Reported measurements

In the laboratory, Ag (enthalpy of atomisation at 298 K, not 0 K, 298 K) shows a cohesive energy of 284.9 kJ/mol.
In the laboratory, Re (enthalpy of atomization at 25 C, 298 K) shows a cohesive energy of 782 kJ/mol.
In the laboratory, SiO2 (P42/mnm, stishovite, enthalpy of atomisation from thermochemical data, 298 K) shows a cohesive energy of 1809.7 kJ/mol.
In the laboratory, Po (heat of atomisation) shows a cohesive energy of 145 kJ/mol.
In the laboratory, Pt (standard enthalpy of atomisation) shows a cohesive energy of 565.3 kJ/mol.
According to lab measurements, Au (standard enthalpy of atomisation from the element's standard state, not 0 K energy) has a cohesive energy of 369 kJ/mol.
According to lab measurements, ZnS (enthalpy of atomisation at 298.15 K, 298.15 K) has a cohesive energy of 615.51 kJ/mol.
According to lab measurements, Lu (atomisation enthalpy at 298 K from standard-state element, 298 K) has a cohesive energy of 427.6 kJ/mol.